Experiment gives SrS (Fm-3m, rock salt, indirect) a band gap of 4.4 eV.